CaPd₂P₂ has no bandgap: it is a metal. For LaPd₃, the bandgap is zero. Pd₂HfIn is a metal, with no bandgap. What is the bandgap of Pd₅P₂? It has none, as it is a metal. For AsPd₂, the bandgap is zero. For Pd₅Te, the bandgap is zero.